Values from experiment

Y3Sc2Ga3O12 (Ia-3d, powder, garnet) | measured | unit cell a = 12.426 Å
CsNH2 (Pm-3m, CsCl type, high-temperature phase, 323 K) | measured | unit cell a = 4.063 Å
BaCe2(CO3)3F2 (P63/mmc, cordylite) | measured | unit cell a = 5.098 Å, c = 23.05 Å
GeSe0.6Te0.4 (cubic, 900 K) | measured | unit cell a = 5.85 Å
Pb5(VO4)3Cl (P63/m, vanadinite) | measured | unit cell a = 10.33 Å, c = 7.35 Å
RaF2 (Fm-3m, fluorite type) | measured | unit cell a = 6.368 Å
ZnPS3 | measured | unit cell a = 5.972 Å, b = 10.342 Å, c = 6.756 Å
LaVO3 | measured | unit cell a = 5.554 Å, c = 7.85 Å